Measured properties

Q: What refractive index has been measured for Au (at 10000 nm)?
A: 11.5.

Q: What refractive index has been measured for Sr0.6Ba0.4Nb2O6 (at 632.8 nm, bulk reference value, along c)?
A: 2.27.

Q: What refractive index has been measured for SiO2 (at 589.3 nm, quartz)?
A: 1.542.

Task: give the experimental result for CaMg0.97Fe0.03(CO3)2 (R-3, at 589 nm, dolomite, along c).
Answer: refractive index 1.5034

Task: give the experimental result for CdS (at 10600 nm, hexagonal, along c).
Answer: refractive index 2.263

Q: What refractive index has been measured for Mg2SiO4 (at 589 nm, forsterite, mineral, 0-10 mol% fayalite, middle principal value)?
A: 1.651.

Task: give the experimental result for H2O (ice, white light).
Answer: refractive index 1.309

Task: give the experimental result for TiO2 (P42/mnm, at 4300 nm, rutile).
Answer: refractive index 2.45

Task: give the experimental result for GaAs (F-43m, zincblende, wavelength between 540 and 590 nm).
Answer: refractive index 4.025

Q: What refractive index has been measured for Cu2AsO4OH (at 589 nm, greatest principal value)?
A: 1.85.

Task: give the experimental result for Rb2SeO4 (at 671 nm, orthorhombic, least principal value).
Answer: refractive index 1.5482

Q: What refractive index has been measured for InPS4 (at 577 nm, in the basal plane)?
A: 2.3784.